Task: give the experimental result for InP.
Answer: linear thermal expansion coefficient 4.6 10⁻⁶/K

Task: give the experimental result for Cr (84 K).
Answer: linear thermal expansion coefficient 2.6 10⁻⁶/K

Task: give the experimental result for Al2O3 (sapphire).
Answer: linear thermal expansion coefficient 6.5 10⁻⁶/K

Q: What linear thermal expansion coefficient has been measured for GaNi (provisional recommended values, 100 K)?
A: 12 10⁻⁶/K.

Task: give the experimental result for Al6Si2O13 (mullite, mean linear, 273 to 1273 K).
Answer: linear thermal expansion coefficient 5.3 10⁻⁶/K

Q: What linear thermal expansion coefficient has been measured for C (Fd-3m, diamond, 328 to 351.1 K)?
A: 1.4 10⁻⁶/K.

Task: give the experimental result for SrTiO3 (Pm-3m, cubic perovskite).
Answer: linear thermal expansion coefficient 11 10⁻⁶/K

Q: What linear thermal expansion coefficient has been measured for Si (high purity, 300 K)?
A: 2.6 10⁻⁶/K.

Q: What linear thermal expansion coefficient has been measured for Os (hcp)?
A: 4.7 10⁻⁶/K.

Q: What linear thermal expansion coefficient has been measured for LaSrAlO4 (I4/mmm, powder, K2NiF4 type, along a, 298 to 1273 K)?
A: 9.4 10⁻⁶/K.

Task: give the experimental result for Th0.961U0.039O2 (powder, 4 wt% UO2, average lattice expansion, along a).
Answer: linear thermal expansion coefficient 10 10⁻⁶/K

Task: give the experimental result for KAl2(AlSi3O10)(OH)2 (muscovite, along a, 293 to 1073 K).
Answer: linear thermal expansion coefficient 9.9 10⁻⁶/K

Task: give the experimental result for AgGaSe2 (along c).
Answer: linear thermal expansion coefficient -15 10⁻⁶/K

Q: What linear thermal expansion coefficient has been measured for BeO (ceramic, sintered, 3.5% porosity, 873 K)?
A: 11 10⁻⁶/K.

Q: What linear thermal expansion coefficient has been measured for TiC (mean from room temperature to an upper limit within 540-980 C)?
A: 7 10⁻⁶/K.

Task: give the experimental result for Co (P63/mmc, polycrystal, hcp, 400 K).
Answer: linear thermal expansion coefficient 14 10⁻⁶/K